Experimental results

## Pt (273 K)
Experimental results
Seebeck coefficient: -4.5 μV/K

## Cd3As2 (3e+18 carriers per cm³, n-type, 298 K)
Experimental results
Seebeck coefficient: -60 μV/K

## Ge0.88Mn0.1Sb0.02Te (1.5e+21 carriers per cm³, p-type, nominal composition, 298 K)
Experimental results
Seebeck coefficient: 69 μV/K

## Mo (older Pb reference scale, 2400 K)
Experimental results
Seebeck coefficient: 2.9 μV/K

## CeC2
Experimental results
Seebeck coefficient: 4.4 μV/K

## Tl2Ba2CaCu2O8 (approximate value, in the basal plane, 300 K)
Experimental results
Seebeck coefficient: 17 μV/K

## Be2B
Experimental results
Seebeck coefficient: 8.8 μV/K

## Si (film, 2e+19 carriers per cm³, n-type polysilicon, P-doped, density is donor concentration)
Experimental results
Seebeck coefficient: -425 μV/K